| compound | linear thermal expansion coefficient [10⁻⁶/K], lab-measured |
|---|---|
| B4C (mean value) | 4.5 |
| Se (hexagonal (grey, metallic), along c, 288 to 333 K) | -17.89 |
| CaSO4(H2O)2 (gypsum, mean over directions, 285 to 298 K) | 25 |
| Sm (298 K) | 12.7 |
| InP (F-43m, zincblende, 300 K) | 5 |
| TiO2 (in the basal plane, 293 K) | 7.1 |
| YAlO3 (orthorhombic distorted perovskite, along c) | 10.8 |
| SnO2 (approximate) | 6 |
| Zn2SiO4 (ceramic, about 95% pure, balance glass, 298 to 373 K) | 0.8 |
| BN (hexagonal, graphite structure, along c, 293 K) | 38 |
| Zr2O(PO4)2 (ceramic, β, about 96% dense) | 3.26 |
| Fe0.813Al0.187 (10 wt% Al, well-annealed, provisional value, 293 K) | 11.5 |
| ZnS | 8 |
| Cu (293 to 473 K) | 17.28 |
| CaZrO3 (ceramic, mean coefficient up to the stated temperature, 773 K) | 8.4 |
| Rh (298 K) | 7.9 |
| Si (film, approximate, polysilicon film) | 2.8 |
| (Bi0.95Zr0.05)0.85Y0.15O1.5 (ceramic, oxygen excess, O1.5+delta, 320 to 710 K) | 13.8 |
| W (294 K) | 4.61 |
| ZrB2 (293 to 1773 K) | 6.98 |
| Mo (293 to 755 K) | 5.19 |
| Sr0.7Nd0.3Al0.35Nb0.35Ga0.3O3 (cubic perovskite, 300 K) | 10.8 |
| Fe (high purity iron, 273 to 373 K) | 12.4 |
| ThO2 (293 K) | 8 |
| AlSb (polycrystal, provisional evaluated values, 293 K) | 4.4 |
| BeO (hexagonal) | 6 |
| BaB2O4 (R3c, β, along c) | 36 |
| Nd (averaged over directions, 100 K) | 7.9 |
| C (amorphous, vitreous carbon, 373 K) | 3.2 |
| SiO2 (quartz, average coefficient, in the basal plane) | 14 |
| Si3N4 (ceramic, hot isostatically pressed, dense) | 3.4 |
| Ag (fcc) | 18.7 |